Experimental results

[lab-measured] CdSnP2 (I-42d, density-of-states): electron mass = 0.035 m_e
[lab-measured] Ge (conductivity effective mass): electron mass = 0.12 m_e
[lab-measured] Ga0.47In0.53As (band edge): electron mass = 0.041 m_e
[lab-measured] Ge (band curvature mass, one valley, longitudinal, 298 K): electron mass = 1.588 m_e
[lab-measured] PbTe (Fm-3m, rock salt, transverse, 77 K): electron mass = 0.025 m_e
[lab-measured] PbSe (Fm-3m, NaCl structure, L-point valley, band-edge mass, longitudinal): electron mass = 0.0685 m_e
[lab-measured] AlAs (X-point minimum, longitudinal): electron mass = 1.1 m_e
[lab-measured] CdTe (cyclotron mass at 117 meV photon energy): electron mass = 0.104 m_e
[lab-measured] CdSb (300 K): electron mass = 0.16 m_e
[lab-measured] InSb (bottom of conduction band): electron mass = 0.013 m_e
[lab-measured] Ge (L-point minimum, longitudinal): electron mass = 1.58 m_e
[lab-measured] PtSb2 (Pa-3, pyrite, conductivity mass, single valley, 50 to 100 K): electron mass = 0.35 m_e